Reported measurements

Task: give the experimental result for Lu3Fe5O12 (garnet).
Answer: Curie temperature 530 K

Task: give the experimental result for BaFe12O19 (P63/mmc, magnetoplumbite).
Answer: Curie temperature 740 K

Task: give the experimental result for EuOs4P12 (Im-3, filled skutterudite).
Answer: Curie temperature 15 K

Q: What Curie temperature has been measured for Dy (α′, mean of cooling and warming)?
A: 90 K.

Task: give the experimental result for CoFe2O4.
Answer: Curie temperature 812 K

Q: What Curie temperature has been measured for BiMnO3 (approximate)?
A: 100 K.

Task: give the experimental result for Sr0.9Y0.1Fe10Al2O19 (P63/mmc, M-type hexaferrite).
Answer: Curie temperature 622 K

Q: What Curie temperature has been measured for Ni3Mn (ordered alloy)?
A: 743 K.

Q: What Curie temperature has been measured for Ni0.8919Zn0.1081?
A: 430 K.

Q: What Curie temperature has been measured for Er (hexagonal, transition from antiferromagnetic phase on cooling)?
A: 20 K.

Q: What Curie temperature has been measured for MnBi (abrupt loss of ferromagnetism at structural transition, with thermal hysteresis)?
A: 633 K.

Task: give the experimental result for Th2Fe14B.
Answer: Curie temperature 479 K

Q: What Curie temperature has been measured for Fe0.738Al0.090Si0.173?
A: 773 K.

Task: give the experimental result for Tb3Fe5O12 (Ia-3d, garnet).
Answer: Curie temperature 563 K

Task: give the experimental result for Eu0.85La0.15S.
Answer: Curie temperature 24 K

Task: give the experimental result for Nd2Fe2Co15 (R-3m, Th2Zn17 type, Fe on 6c dumbbell sites).
Answer: Curie temperature 1150 K

Task: give the experimental result for Pr0.65Sr0.3Ca0.05MnO3 (Pnma, polycrystal, orthorhombic perovskite).
Answer: Curie temperature 261 K

Task: give the experimental result for Tb (upper limit of ferromagnetic regime, below the Néel temperature).
Answer: Curie temperature 219 K

Q: What Curie temperature has been measured for Co1.6Mn0.4P (approximate)?
A: 200 K.

Task: give the experimental result for Eu0.2La0.8Al2.
Answer: Curie temperature 6 K

Q: What Curie temperature has been measured for Gd0.8Lu0.2?
A: 249 K.

Task: give the experimental result for La0.4Bi0.3Sr0.3MnO3.
Answer: Curie temperature 191 K

Q: What Curie temperature has been measured for TbCo2Fe2B?
A: 719 K.

Q: What Curie temperature has been measured for YFe12 (I4/mmm, powder, ThMn12 type)?
A: 485 K.